{"formula": "Fe2N (ζ orthorhombic)", "source": "lab-measured", "formation enthalpy [kcal/mol]": -0.9}